Experimental results

## UN (Fm-3m, NaCl type)
Measured results
shear modulus: 101 GPa

## W (along [111])
Measured results
shear modulus: 152 GPa

## Cu (approximate engineering value, 293 K)
Measured results
shear modulus: 46 GPa

## Ca (Fm-3m, α (Cu type, fcc), 348 K)
Measured results
shear modulus: 7.85 GPa

## Bi (rhombohedral)
Measured results
shear modulus: 12.4 GPa

## Pb (approximate, sample dependent)
Measured results
shear modulus: 5.4 GPa

## Ni82P18 (amorphous, 573 K)
Measured results
shear modulus: 38.5 GPa

## Al (300 K)
Measured results
shear modulus: 25.4 GPa

## Ti3SiC2 (polycrystal, 298 K)
Measured results
shear modulus: 144 GPa

## CaF2 (fluorite, Voigt-Reuss-Hill average, 298 K)
Measured results
shear modulus: 42.4 GPa

## Cu (polycrystal)
Measured results
shear modulus: 44.8 GPa

## Fe3Al2(SiO4)3 (Ia-3d, almandine garnet)
Measured results
shear modulus: 95.2 GPa